Experimental results

compound, source, cohesive energy [kcal/mol]
"Al (enthalpy of atomisation at 0 K, 0 K)", measured, 76.94
Ru (heat of vaporization to atoms), measured, 160
TaC, measured, 391
"K (Im-3m, bcc)", measured, 22
SrO (298 K), measured, 247
Ce2S3, measured, 695.88
"Cd (heat of sublimation at 25 C, 298 K)", measured, 27
"Gd (heat of vaporization at 0 K, 0 K)", measured, 95.3
"Al (Fm-3m, A1, heat of sublimation at 298 K, 298 K)", measured, 78.7
"La (heat of sublimation, 0 K)", measured, 99
"Xe (solid, at 298.15 K or the melting point, not 0 K)", measured, 3.57
V (heat of vaporization to atoms), measured, 120